Values from experiment

As measured, BaTiO3 (ceramic, eps11, poled ceramic) is found to have a static permittivity of 1450.